Experiments find that Fe2.5Mn0.5O4 (spinel, self-diffusion, in air, for Mn, 1593 K) has a diffusion coefficient of 3.3e-08 cm²/s.

Experiments find that Fe0.894O (wüstite, chemical diffusivity, not tracer, for Fe, 1273 K) has a diffusion coefficient of 3.2e-06 cm²/s.

Experiments find that Be3Al2Si6O18 (beryl, temperature approximate, for Ar, 673 K) has a diffusion coefficient of 2e-18 cm²/s.

Experiments find that Al0.893Li0.107 (effective diffusivity with trapping, 3 mass% Li, for H, 823 K) has a diffusion coefficient of 9.9e-06 cm²/s.

Experiments find that UO2 (effective, from in-pile release analysis, for Br, 1429 K) has a diffusion coefficient of 4e-13 cm²/s.

Experiment gives InSb (approximate value, for Pb, 773 K) a diffusion coefficient of 2.7e-15 cm²/s.

Experiments find that SiO2 (amorphous, vitreous silica, for Ca, 1273 K) has a diffusion coefficient of 2e-08 cm²/s.

Experiment gives La0.8Sr0.2MnO3 (tracer diffusion coefficient D*, for O, 1273 K) a diffusion coefficient of 1.33e-11 cm²/s.

Experiments find that H0.08Nb2O5 (film, chemical diffusion coefficient, for H) has a diffusion coefficient of 5.2e-07 cm²/s.

Experiment gives Fe (γ, chemical diffusion, 0-2 at% Si, for Si, 1566 K) a diffusion coefficient of 1.7e-09 cm²/s.

Experiment gives Ni (polycrystal, apparent, charging current 5 mA/cm2, for H, 298 K) a diffusion coefficient of 2.3e-10 cm²/s.

Experiments find that Fe (for Ni, 1323 K) has a diffusion coefficient of 1.2e-12 cm²/s.

Experiments find that Ti0.8898Zr0.1102 (bcc, impurity diffusion, for Mo, 1473 K) has a diffusion coefficient of 9.78e-09 cm²/s.

Experiment gives Cu0.9875Au0.0125 (intrinsic diffusivity in concentration gradient, for Au, 1133 K) a diffusion coefficient of 1.8e-10 cm²/s.

Experiments find that Li7Si3 (chemical diffusion coefficient (not self-diffusion), maximum within phase's composition range, for Li, 688 K) has a diffusion coefficient of 4.4e-05 cm²/s.

Experiments find that Si (approximate, for Ti, 1373 K) has a diffusion coefficient of 3e-09 cm²/s.